Experimental results

Experiments find that RbTiOPO4 (at 633 nm, r33) has a Pockels coefficient of 39.6 pm/V.
Experiments find that KH2PO4 (r63, unclamped) has a Pockels coefficient of 11.6 pm/V.
Experiments find that GaP (at 630 nm, cubic -43m, r41, clamped) has a Pockels coefficient of 1.06 pm/V.
Experiments find that LiNbO3 (at 633 nm, trigonal, r13, clamped) has a Pockels coefficient of 8.6 pm/V.
Experiments find that KH2PO4 (tetragonal (-42m), r63, low frequency (unclamped)) has a Pockels coefficient of -10.5 pm/V.
Experiment gives GaP (at 1000 nm) a Pockels coefficient of 1 pm/V.
Experiments find that CdS (at 589 nm, wurtzite, effective rc, unclamped) has a Pockels coefficient of 4 pm/V.
Experiment gives Ba2NaNb5O15 (at 633 nm, orthorhombic, r13, clamped, about 100 MHz, 298 K) a Pockels coefficient of 7 pm/V.
Experiments find that Ca2Nb2O7 (at 633 nm, r63) has a Pockels coefficient of 0.9 pm/V.
Experiment gives LiTaO3 (trigonal (3m), r22, high frequency) a Pockels coefficient of 1 pm/V.
Experiments find that RbTiOPO4 (at 632.8 nm, r23, unclamped, 298 K) has a Pockels coefficient of 15 pm/V.
Experiments find that LiNbO3 (at 633 nm, r51, low frequency (unclamped)) has a Pockels coefficient of 32 pm/V.
Experiments find that GaAs (at 1060 nm, r41, low frequency) has a Pockels coefficient of 1.1 pm/V.
Experiment gives Ba2NaNb5O15 (r42, unclamped (low frequency), 298 K) a Pockels coefficient of 92 pm/V.
Experiment gives BaTiO3 (tetragonal, effective r_c = r33 - (no/ne)^3 r13, 298 K) a Pockels coefficient of 80 pm/V.
Experiment gives (PbMg0.3333Nb0.6667O3)0.58(PbTiO3)0.42 (effective coefficient r_c, poled along <001>, 298 K) a Pockels coefficient of 21 pm/V.
Experiments find that InP (F-43m, at 1306 nm, zincblende, r41, clamped (constant strain)) has a Pockels coefficient of -1.59 pm/V.
Experiment gives KH2PO4 (at 633 nm, longitudinal coefficient, field and light along optic axis) a Pockels coefficient of 11 pm/V.
Experiment gives CdGeP2 (I-42d, at 3390 nm, chalcopyrite, r63, 300 K) a Pockels coefficient of 3.2 pm/V.
Experiments find that LiNbO3 (at 3390 nm, trigonal 3m, r13, clamped) has a Pockels coefficient of 6.5 pm/V.
Experiments find that AgGaS2 (I-42d, at 632.8 nm, chalcopyrite, r63, unclamped) has a Pockels coefficient of 3 pm/V.
Experiments find that BaTiO3 (at 514.5 nm, tetragonal, r33, unclamped, 296 K) has a Pockels coefficient of 97 pm/V.
Experiment gives K0.95Li0.05Ta0.48Nb0.52O3 (at 633 nm, tetragonal, effective r_c = r33 - (no/ne)^3 r13, low frequency, under 54 V/mm DC bias, 298 K) a Pockels coefficient of 322 pm/V.
Experiments find that KH2PO4 (at 546 nm, r63, clamped) has a Pockels coefficient of 9.7 pm/V.
Experiment gives KTiOAsO4 (at 1064 nm, r33, unclamped) a Pockels coefficient of 40 pm/V.
Experiments find that CdS (P63mc, at 589 nm, wurtzite, effective rc, unclamped) has a Pockels coefficient of 4 pm/V.
Experiments find that LiNbO3 (r51) has a Pockels coefficient of 32.6 pm/V.
Experiment gives SiO2 (at 589 nm, quartz, r11, unclamped) a Pockels coefficient of -0.47 pm/V.
Experiment gives GaAs (at 1000 nm, r41) a Pockels coefficient of 1.5 pm/V.
Experiment gives LiNbO3 (point group 3m, r51, clamped) a Pockels coefficient of 28 pm/V.
Experiment gives LiNbO3 (at 633 nm, r22, unclamped, absolute value, congruent, 1 mol% ZrO2, 298 K) a Pockels coefficient of 6 pm/V.
Experiments find that LiNbO3 (R3c, effective rc = (ne/no)^3 r33 - r13, unclamped, light along x1) has a Pockels coefficient of 18 pm/V.